[measured] Te (at 10600 nm, in the basal plane): refractive index = 4.8
[measured] AsSe4 (amorphous, at 4600 nm): refractive index = 2.6